Experimental results

As measured, Ca10(VO4)6F2 (apatite) is found to have a unit cell of a = 9.68 Å. Pb4Al2Si2O11 (hexagonal) was studied experimentally, and its unit cell equals a = 8.8 Å, c = 9.5 Å. As measured, Pb(OH)2 (hexagonal) is found to have a unit cell of c = 14.73 Å. As measured, USiO4 (I41/amd, coffinite, synthetic) is found to have a unit cell of a = 6.979 Å, c = 6.252 Å.